UCu2Ge2 is metallic, so its band gap is 0 eV. UO3 exhibits a band gap of approximately 2.3 eV.